Reported measurements

- PbSO4 (anglesite, orthorhombic): unit cell (measured) b = 8.48 Å